Measured properties

Q: What electron mobility has been measured for InP (F-43m, zincblende, approximate)?
A: 5400 cm²/(V s).